Laboratory data

| composition | superconducting temperature [K], measured |
|---|---|
| In3Mo15Se19 (hexagonal In3Mo15Se19 type) | 4.3 |
| LaFeAsO0.92F0.08 (polycrystal) | 29 |
| Nb0.6V0.4N | 3.5 |
| K3C60 (onset) | 18 |
| Nb3Ge (Pm-3n, Cr3Si type, onset, splat-cooled, nearly stoichiometric, partly disordered, broad transition) | 17 |
| ThNiAsN (P4/nmm) | 4.3 |
| La76Au24 (amorphous, liquid-quenched) | 3.3 |
| Hg0.75W0.25Ba2CuO4 (1201, midpoint, as-synthesised) | 37 |
| PbMo6S6O2 (PbMo6S8 type) | 11.7 |
| La (lower of two listed transitions) | 4.8 |
| Ba(Fe0.92Co0.08)2As2 | 23 |
| WC (fcc) | 10 |
| Bi2Sr2Ca4Cu5O14 (film, Bi-2245, zero resistance) | 26.1 |
| GdBa2Cu2.85Zn0.15O6.96 | 37 |
| Sr0.1Bi2Se3 (approximate, zero field) | 3 |
| Bi (amorphous, film, approximate, quench-condensed on helium-cooled substrate) | 6 |